Reported measurements

formula & method & Seebeck coefficient [μV/K] \\
\hline
In0.17Al0.83N (film, 5.1e+18 carriers per cm³, n-type, 300 K) & experiment & -601.2 \\
Bi1.94Sb0.01Te2.76Se0.29 (polycrystal, 9.5e+19 carriers per cm³, n-type, ball milled 0.5 h, hot pressed 420 C) & experiment & -120 \\